Reported measurements

Fe0.691Pd0.309 (quenched) was studied experimentally, and its Curie temperature equals 613 K. GdCo5 (P6/mmm, CaCu5 type) was studied experimentally, and its Curie temperature equals 1020 K. Fe0.5Cu0.5Cr2S4 (powder) was studied experimentally, and its Curie temperature equals 340 K. Pd0.95Ni0.05 (polycrystal, approximate; nominal composition, spatially inhomogeneous sample) was studied experimentally, and its Curie temperature equals 70 K. As measured, Mn3GaC (Pm-3m, cubic perovskite type, ferromagnetic phase, antiferromagnetic below 165 K) is found to have a Curie temperature of 255 K. As measured, Fe2.48N (ε) is found to have a Curie temperature of 367 K. As measured, Fe (bcc (α)) is found to have a Curie temperature of 1040 K. As measured, La0.57Gd0.1Ca0.33MnO3 (perovskite) is found to have a Curie temperature of 175 K. Cr2Ge2Te6 (film, exfoliated bilayer, in 0.075 T field) was studied experimentally, and its Curie temperature equals 30 K. As measured, Mn5Ge2 (powder, κ, low-temperature phase, ferrimagnetic, 28.6 at% Ge) is found to have a Curie temperature of 710 K. Sr2FeMoO6 (powder) was studied experimentally, and its Curie temperature equals 425 K. Mn3ZnC (perovskite) was studied experimentally, and its Curie temperature equals 368 K.